Values from experiment

formula, source, melting point [°C]
Pd2.65As (incongruent (peritectic)), lab-measured, 745
Pt (cubic), lab-measured, 1755
CdF2 (cubic), lab-measured, 1100
"Lu2Si2O7 (C2/m, congruent, Ce-doped)", lab-measured, 1900
P8N8F16, lab-measured, -16
"Dy(BrO3)3(H2O)9 (hexagonal, hydrate)", lab-measured, 78
MgSO4 (orthorhombic), lab-measured, 1127
"AlCl3 (under its own vapour pressure, above 1 atm)", lab-measured, 192.4
BiFeO3, lab-measured, 930
Pb (99.9% purity), lab-measured, 325.6
UO2 (in He), lab-measured, 2878
Bi (α), lab-measured, 271.3
MoCl5, lab-measured, 194
"AgGaS2 (approximate, congruent)", lab-measured, 1000
P2O5, lab-measured, 427
N2H5NO3 (β), lab-measured, 62.09